## GaAs (zincblende, light holes)
Lab-measured results
hole mass: 0.076 m_e

## PbTe (L valleys, transverse, 298 K)
Lab-measured results
hole mass: 0.02 m_e